Reported measurements

Ag (film, at 8000 nm, evaporated) | experimental | reflectance 98.9 %
Ag2Se (at 546 nm, naumannite, R1, lower of two principal reflectances) | experimental | reflectance 35.6 %